formula	unit cell (lab-measured)
Rb3C60	a = 14.44 Å
NbO (stoichiometric NbO1.000, 298 K)	a = 4.211 Å
ThOF2 (P63/mmc, LaF3 type (tysonite))	a = 4.047 Å, c = 7.304 Å
Tm2Ni21B6 (Fm-3m, 298 K)	a = 10.633 Å